Reported measurements

## Cd6Na (β)
Lab-measured results
formation enthalpy: -52 kJ/mol

## Ag5Zn8 (298 K)
Lab-measured results
formation enthalpy: -103 kJ/mol

## MgI2 (298 K)
Lab-measured results
formation enthalpy: -360 kJ/mol

## CaF2
Lab-measured results
formation enthalpy: -1210 kJ/mol

## TiRh (calorimetry at 1400 K)
Lab-measured results
formation enthalpy: -143 kJ/mol

## V5Si3 (298 K)
Lab-measured results
formation enthalpy: -421 kJ/mol

## ScF3 (298.15 K)
Lab-measured results
formation enthalpy: -1610 kJ/mol

## WN
Lab-measured results
formation enthalpy: -24 kJ/mol